Pt (99.99%, vacuum annealed 3 h at 1300 C, 1273 K) by measurement -> Vickers hardness 17 kgf/mm²